Reported measurements

RbF (Fm-3m, rock salt) was studied experimentally, and its elastic constant C11 equals 57 GPa. As measured, SiO2 (quartz) is found to have an elastic constant C11 of 83 GPa. As measured, CdS is found to have an elastic constant C11 of 82 GPa. As measured, Cr (77 K) is found to have an elastic constant C11 of 391 GPa. Ni2SiO4 (spinel, 298 K) was studied experimentally, and its elastic constant C11 equals 366 GPa. As measured, NH4Cl (cubic, 290 K) is found to have an elastic constant C11 of 38 GPa. As measured, PbS (Fm-3m, rock salt) is found to have an elastic constant C11 of 139 GPa. Cu (80 K) was studied experimentally, and its elastic constant C11 equals 174 GPa. As measured, LiTaO3 (constant field, 298 K) is found to have an elastic constant C11 of 228 GPa. As measured, ZnSe (298 K) is found to have an elastic constant C11 of 86 GPa. RbBr was studied experimentally, and its elastic constant C11 equals 32 GPa. NaCl (Fm-3m, halite, 290 K) was studied experimentally, and its elastic constant C11 equals 49 GPa.